| formula | density [g/cm³], measured |
|---|---|
| NiO (theoretical density) | 6.8 |
| Sb2S3 (amorphous, precipitated from solution, dried) | 4.15 |
| Mg2Si (solid at melting point, 1375 K) | 1.84 |
| CaSO4 (Cmcm, anhydrite) | 2.953 |
| BaCO3 (Pnma, witherite) | 4.3 |
| Co3(AsO4)2(H2O)8 (erythrite) | 3.12 |
| (NH4)4Ce(SO4)4 (298 K) | 2.3 |
| Ca2MnO4 (I4/mmm, powder, K2NiF4 type, from measured lattice constants, 298 K) | 4.067 |